Mg3Al2Si3O12 has a 8.7 eV band gap.

Na2MoO4 is known to have a band gap of 4.57 eV.